Measured properties

When Yb2Cu2O5 (powder, higher-field Yb site, for Yb, 4.5 K) is measured, the hyperfine field is 147 T.
When Cu0.5Co0.5Fe1.99Gd0.01O4 (powder, spinel, A (tetrahedral) site, for Fe, 298 K) is measured, the hyperfine field is 48.92 T.
Researchers measured Fe2.625Cr0.375Al0.5Si0.5 (Fe with 4 Fe nearest neighbours (A,C site), for Fe, 298 K) and found that its hyperfine field is 19.69 T.
Researchers measured Ho (for Ho) and found that its hyperfine field is 770 T.
Researchers measured Fe3B (amorphous, average of distribution, for Fe, 80 K) and found that its hyperfine field is 26.8 T.
Researchers measured Li0.39Zn0.2Ni0.02Fe2.39O4 (Fd-3m, spinel, tetrahedral A site, for Fe) and found that its hyperfine field is 39.4 T.
Researchers measured Fe (dilute impurity in iron host, for Nb) and found that its hyperfine field is 26.6 T.
When Sr3Fe2O6.9 (perovskite-rocksalt intergrowth, n = 2, site II, Fe(4+δ)+, charge disproportionated, for Fe, 4 K) is measured, the hyperfine field is 27.9 T.
Researchers measured Fe3O4 (dilute 99Ru impurity, octahedral B site, for Ru, 5 K) and found that its hyperfine field is 14.5 T.
Researchers measured Fe0.55Mn0.40Al0.05 (powder, fcc, mean of field distribution, disordered quenched alloy, nominal composition, for Fe, 298 K) and found that its hyperfine field is 2.681 T.
When DyCo3FeB (2c site, for Fe, 85 K) is measured, the hyperfine field is 17.44 T.
Researchers measured Li0.5Fe2.5O4 (spinel, octahedral B site, for Fe) and found that its hyperfine field is 54.8 T.